[experimental] SrTiO3 (undoped, 873 K): thermal conductivity = 5.56 W/(m K)
[experimental] SiC (ceramic, alpha, sintered, >98 wt% SiC, bulk density 3.14-3.18 g/cm3, 673 K): thermal conductivity = 61.5 W/(m K)
[experimental] ZrO2 (ceramic, rough guide value, 1773 K): thermal conductivity = 2.5 W/(m K)
[experimental] Al6Si2O13 (ceramic, mullite, porosity below 5%, 673 K): thermal conductivity = 4.6 W/(m K)
[experimental] LiNbO3 (in the basal plane, 300 K): thermal conductivity = 4.5 W/(m K)
[experimental] TiO2 (P42/mnm, rutile, along c, 1050 K): thermal conductivity = 5 W/(m K)
[experimental] Al2TiO5 (ceramic, pseudobrookite, approximate value, microcracked ceramic): thermal conductivity = 1.5 W/(m K)
[experimental] MgO (crystalline state, 573 K): thermal conductivity = 20 W/(m K)
[experimental] Zn4Sb3 (β, p-type, stated as highest value over 300-720 K): thermal conductivity = 0.6 W/(m K)
[experimental] SiO2 (amorphous, film, PECVD film, in-plane, 300 K): thermal conductivity = 0.76 W/(m K)
[experimental] Bi (polycrystal, 100 K): thermal conductivity = 16 W/(m K)
[experimental] Mo (1773 K): thermal conductivity = 88 W/(m K)
[experimental] Al2O3 (ceramic, 99+ wt% commercial sintered alumina, specific density 3.87, 323 K): thermal conductivity = 25.6 W/(m K)
[experimental] SiC (ceramic, sintered): thermal conductivity = 84 W/(m K)
[experimental] InSb (lattice part, doped to Seebeck coefficient of 200 uV/K, 298 K): thermal conductivity = 16 W/(m K)
[experimental] BeO (ceramic, purity above 99.5%, 773 K): thermal conductivity = 70 W/(m K)
[experimental] KH2PO4 (tetragonal, 298 K): thermal conductivity = 1.3 W/(m K)
[experimental] Ag2Sb0.02Te0.98 (polycrystal, n-type, approximate, 410 K): thermal conductivity = 0.29 W/(m K)
[experimental] Ce (273 K): thermal conductivity = 11 W/(m K)
[experimental] Al2O3 (R-3c, α (corundum), 373 K): thermal conductivity = 28.9 W/(m K)
[experimental] Au (99%+ purity, 293 K): thermal conductivity = 311 W/(m K)
[experimental] Ag (293 K): thermal conductivity = 412 W/(m K)
[experimental] Ti3FeCoNiSb3 (half-Heusler, lattice part, electronic part subtracted by Wiedemann-Franz law, 300 K): thermal conductivity = 5.05 W/(m K)
[experimental] Eu8Ga16Ge30 (Pm-3n, type-I clathrate, 298 K): thermal conductivity = 0.9 W/(m K)
[experimental] UO2 (average over temperature range, 473 to 1273 K): thermal conductivity = 3.6 W/(m K)
[experimental] GdB6 (476 K): thermal conductivity = 22.4 W/(m K)
[experimental] Rh (1200 K): thermal conductivity = 118 W/(m K)
[experimental] Si3N4 (ceramic, hot-pressed with 1% MgO, typical value, 1773 K): thermal conductivity = 13 W/(m K)
[experimental] Mg0.98Fe0.02SiO3 (enstatite, natural, 298 K): thermal conductivity = 4.39 W/(m K)
[experimental] Al2O3 (ruby, ruby (Cr-doped), 300 K): thermal conductivity = 28 W/(m K)
[experimental] KTiOAsO4: thermal conductivity = 1.8 W/(m K)
[experimental] CaCO3 (R-3c, calcite, along c, 83 K): thermal conductivity = 30.5 W/(m K)